The band gap in CFTS amounts to around 1.5 eV.

Ca4Al2O6Fe2As2 is a metal, with no band gap.

FeNb4Se8 has no band gap: it is a metal.

BaFe4Sb12 is metallic, so its band gap is 0 eV.

Iron orthotitanate (Fe2TiO4) possesses a band gap of 2.12 eV.

The valence and conduction bands of yttrium iron garnet are separated by approximately 2.8 eV.